Values from experiment

[measured] NaF (for Na): activation energy of ionic conduction = 216 kJ/mol
[measured] RbAg4I5 (cubic, for Ag): activation energy of ionic conduction = 7.1 kJ/mol
[measured] La0.9Sr0.1InO3 (ceramic, perovskite, partial ionic conductivity, in air, acceptor-doped, oxygen-deficient O(3-delta), for O, 1073 K): activation energy of ionic conduction = 81 kJ/mol
[measured] Ce0.8Gd0.2O1.9 (Fm-3m, ceramic, fluorite, total conductivity, sintered at 1473 K, for O, 673 to 973 K): activation energy of ionic conduction = 81 kJ/mol
[measured] Na4.2Y0.6Te0.3Si2.7O9 (ceramic, Na5YSi4O12 type, grain part, glass-ceramic crystallized 900 C 5 h, for Na): activation energy of ionic conduction = 19 kJ/mol
[measured] Li10.35Si1.35P1.65S12 (Li10GeP2S12 type, for Li): activation energy of ionic conduction = 26 kJ/mol
[measured] NaCl (extrinsic, for Na): activation energy of ionic conduction = 82 kJ/mol